Measured properties

Experiments find that Ba2MgAlF9 (tetragonal) has a unit cell of a = 20.52 Å, c = 15.08 Å. Experiments find that Ag2S (acanthite) has a unit cell of a = 4.23 Å, b = 6.93 Å, c = 7.86 Å. Experiment gives SrHfO3 (E2_1 (perovskite type)) a unit cell of a = 4.08 Å. Experiment gives Bi2Sr3Co2O9 a unit cell of c = 29.85 Å. Experiments find that CuP2 (CuP2 type) has a unit cell of a = 5.8 Å, b = 4.81 Å, c = 7.52 Å. Experiment gives (SnS)1.15TaS2 (orthorhombic misfit layer, SnS sublattice of misfit compound) a unit cell of c = 11.86 Å. Experiments find that Fe0.91O (wustite) has a unit cell of a = 4.28 Å. Experiment gives CaSi2O5(H2O)2 (nekoite) a unit cell of a = 7.6 Å, b = 7.32 Å, c = 9.86 Å.